In0.15Ga0.85As0.17Sb0.83 (film, n-type, lattice-matched to GaSb) was studied experimentally, and its band gap equals 0.6 eV. Si (n-type wafer, approximate) was studied experimentally, and its band gap equals 1.1 eV. As measured, CdS (approximate value) is found to have a band gap of 2.5 eV. ZnSnAs2 (I-42d, chalcopyrite) was studied experimentally, and its band gap equals 0.7 eV. CeO2 was studied experimentally, and its band gap equals 2.9 eV. AlP (indirect, 0 K) was studied experimentally, and its band gap equals 2.5 eV. As measured, CdS (n-type non-degenerate) is found to have a band gap of 2.4 eV. As measured, Al0.48In0.52As (direct, lattice matched to InP, 298 K) is found to have a band gap of 1.4 eV. InSb (F-43m, sphalerite, conduction minimum at Gamma) was studied experimentally, and its band gap equals 0.2 eV. TiO2 (P42/mnm, rutile, crystalline) was studied experimentally, and its band gap equals 3.0 eV. As measured, KTaO3 (Pm-3m, cubic perovskite) is found to have a band gap of 3.5 eV. As measured, Fe2TiO5 (n-type) is found to have a band gap of 2.2 eV. As measured, AlSb (F-43m, zincblende, indirect, 77 K) is found to have a band gap of 1.7 eV. In0.66Ga0.34As (film, direct, intrinsic gap from fit with excitonic and band-filling terms, relaxed layer, spectral ellipsometry, 300 K) was studied experimentally, and its band gap equals 0.6 eV. BN (hexagonal, 298 K) was studied experimentally, and its band gap equals 5.8 eV. Cu2ZnGeSe4 (tetragonal) was studied experimentally, and its band gap equals 1.4 eV. As measured, Kr (solid) is found to have a band gap of 11.7 eV. As measured, BaTiO3 is found to have a band gap of 2.9 eV. InSb (300 K) was studied experimentally, and its band gap equals 0.2 eV. GaS (indirect) was studied experimentally, and its band gap equals 2.5 eV. Ga0.5In0.5P (direct, ordered alloy (GaP-InP monolayer superlattice on {111})) was studied experimentally, and its band gap equals 1.8 eV. GaN (wurtzite) was studied experimentally, and its band gap equals 3.4 eV. As measured, GaSb (low temperature, value not stated; from injection laser data) is found to have a band gap of 0.8 eV. CuGaSe2 (I-42d, chalcopyrite) was studied experimentally, and its band gap equals 1.7 eV. As measured, Si (diamond structure) is found to have a band gap of 1.1 eV. Cd0.9Zn0.1Te (grown from zone-refined precursors, 300 K) was studied experimentally, and its band gap equals 1.6 eV. Y2O3 was studied experimentally, and its band gap equals 6.3 eV. As measured, PbTe (Fm-3m, NaCl type, direct, 298 K) is found to have a band gap of 0.3 eV. CuSbS2 (direct, p-type) was studied experimentally, and its band gap equals 1.5 eV. As measured, Cd2B2S5 is found to have a band gap of 2.5 eV. As measured, CuInTe2 (chalcopyrite, direct, 298 K) is found to have a band gap of 1.1 eV. Ti2O3 (R-3c, corundum, approximate, semiconducting phase below 390 K) was studied experimentally, and its band gap equals 0.2 eV.